Reported measurements

compound & method & melting point [°C] \\
\hline
AgI & experiment & 557 \\
Al2Ba3O6 & experiment & 1616 \\
PbBi2S4 (galenobismutite, incongruent) & experiment & 750 \\
NbN (cubic) & experiment & 2300 \\
CdGd2S4 (congruent) & experiment & 1870 \\
Na3VSO3(H2O)10 & experiment & 18 \\
Ni & experiment & 1440 \\
W2C (β, transforms to cubic B1 just below melting) & experiment & 2750 \\
Al6Si2O13 (ceramic, mullite) & experiment & 1850 \\
CsV(SO4)2(H2O)12 (cubic alum, melts in its water of crystallization) & experiment & 82 \\
Ag2SiS3 & experiment & 710 \\
Mn3O4 & experiment & 1560 \\